{"formula": "Co3O4 (2p3/2, for Co)", "source": "experimental", "core-level binding energy [eV]": 779.3}
{"formula": "NiO (film, Ni 3p, n-type, sputtered with 7.4% O2, for Ni)", "source": "experimental", "core-level binding energy [eV]": 67.5}
{"formula": "LiF (F 1s, component in surface film on cycled battery cathode, for F)", "source": "experimental", "core-level binding energy [eV]": 685.3}
{"formula": "Rb (4p, for Rb)", "source": "experimental", "core-level binding energy [eV]": 15}
{"formula": "K2PtBr6 (4f7/2, for Pt)", "source": "experimental", "core-level binding energy [eV]": 75.8}
{"formula": "Re (film, 4f5/2, fitted component at as-deposited Cu(Re)/SiO2 interface, for Re)", "source": "experimental", "core-level binding energy [eV]": 42.5}
{"formula": "As (M4,5 (3d), for As)", "source": "experimental", "core-level binding energy [eV]": 41}
{"formula": "TiO2 (film, Ti 2p3/2, Ti4+, in the dark, layer in NFDA/TiO2/Si photocathode, for Ti)", "source": "experimental", "core-level binding energy [eV]": 458.3}
{"formula": "Tm (3d3/2, for Tm)", "source": "experimental", "core-level binding energy [eV]": 1515}
{"formula": "Ce2O3 (3d5/2, approximate, referenced to C 1s = 284.6 eV, for Ce)", "source": "experimental", "core-level binding energy [eV]": 882}
{"formula": "Bi4Ti3O12 (ceramic, 4f7/2, C 1s reference 284.6 eV, for Bi)", "source": "experimental", "core-level binding energy [eV]": 158.4}
{"formula": "FeOOH (film, O 1s, in outer corrosion film on steel, for O)", "source": "experimental", "core-level binding energy [eV]": 530.28}
{"formula": "La (3p3/2, for La)", "source": "experimental", "core-level binding energy [eV]": 1128}
{"formula": "Fe (3p, for Fe)", "source": "experimental", "core-level binding energy [eV]": 52.8}
{"formula": "Pr (4d, for Pr)", "source": "experimental", "core-level binding energy [eV]": 114}
{"formula": "Pt (3p3/2, for Pt)", "source": "experimental", "core-level binding energy [eV]": 2645}
{"formula": "SnO2 (3d5/2, for Sn)", "source": "experimental", "core-level binding energy [eV]": 486}
{"formula": "SnO2 (film, 3d3/2, electron-beam evaporated film, for Sn)", "source": "experimental", "core-level binding energy [eV]": 495.6}
{"formula": "Pb2P2S6 (4f5/2, C 1s at 285.0 eV, for Pb)", "source": "experimental", "core-level binding energy [eV]": 143}
{"formula": "Ta (4f7/2, for Ta)", "source": "experimental", "core-level binding energy [eV]": 22}
{"formula": "Al(OH)3 (gibbsite, Al 2p, for Al)", "source": "experimental", "core-level binding energy [eV]": 74}
{"formula": "Cu3BiS3 (4d5/2, before surface cleaning, for Bi)", "source": "experimental", "core-level binding energy [eV]": 441.63}
{"formula": "Fe2O3 (maghemite, Fe 2p3/2, nanocrystalline porous pellet, for Fe)", "source": "experimental", "core-level binding energy [eV]": 710.7}
{"formula": "Ru (3d3/2, for Ru)", "source": "experimental", "core-level binding energy [eV]": 284.4}
{"formula": "CuAl0.997Eu0.003O2 (delafossite, Cu 2p3/2, C 1s at 284.6 eV, electrospun fibres, for Cu)", "source": "experimental", "core-level binding energy [eV]": 933.4}
{"formula": "Gd (4d3/2, for Gd)", "source": "experimental", "core-level binding energy [eV]": 147}
{"formula": "YPtAl (Pnma, TiNiSi type, Al 2s, for Al)", "source": "experimental", "core-level binding energy [eV]": 116.7}
{"formula": "FeSO4 (O 1s, species identified in polymer transfer film, for O)", "source": "experimental", "core-level binding energy [eV]": 532.4}
{"formula": "FeS1.1 (S 2p, C 1s = 285 eV reference, for S)", "source": "experimental", "core-level binding energy [eV]": 162.1}
{"formula": "CdO (3s, for Cd)", "source": "experimental", "core-level binding energy [eV]": 771}
{"formula": "SnO2 (O 2s, for O)", "source": "experimental", "core-level binding energy [eV]": 22.4}
{"formula": "Cu (M3 edge (3p3/2), for Cu)", "source": "experimental", "core-level binding energy [eV]": 75.1}